Experimental results

| formula | unit cell, measured |
|---|---|
| YbI3 (R-3, BiI3 type) | a = 7.434 Å, c = 20.72 Å |
| Zr (Im-3m, β (bcc), phase stable above 852 °C) | a = 3.61 Å |
| YBa2Cu3O7 (Y-123) | a = 3.823 Å, b = 3.885 Å, c = 11.7 Å |
| LiGaGe (P63mc) | a = 4.175 Å, c = 6.783 Å |
| Al2O3 (Fd-3m, γ, spinel type) | a = 7.91 Å |
| NH4MnF3 (Pm-3m, cubic perovskite, 298 K) | a = 4.241 Å |
| Cu10.4Bi12.6S24 (cuprobismutite) | a = 17.52 Å, b = 3.93 Å, c = 15.26 Å |
| Pt3Zr (hexagonal) | a = 5.633 Å, c = 9.21 Å |
| Na2CsC60 (fcc, sample 2 of 2, nominal composition) | a = 14.176 Å |
| ZrO2 (monoclinic, 1229 K) | a = 5.188 Å, b = 5.214 Å, c = 5.384 Å |
| HfNCl0.7 (β, approximate, surface lattice spacing on cleaved ab-plane, 4.9 K) | a = 3.6 Å |
| K2Ca5(SO4)6(H2O) (görgeyite) | a = 17.519 Å, b = 6.84 Å, c = 18.252 Å |